Laboratory data

| composition | diffusion prefactor D0 [cm²/s], experimental |
|---|---|
| Si (for K) | 0.0011 |
| U (gamma, for Ni, 1059 to 1312 K) | 0.00054 |
| Mo (for B, 1173 to 1573 K) | 8.84e-06 |
| La (β (fcc), for La) | 1.5 |
| Be92.1Ni7.9 (polycrystal, for Ni, 1173 to 1373 K) | 0.23 |
| Si (intrinsic, via neutral point defects, for Sb) | 0.21 |
| Mo (polycrystal, for W, 2093 to 2453 K) | 140 |
| Fe (Fm-3m, γ, for B, 1223 to 1573 K) | 0.001 |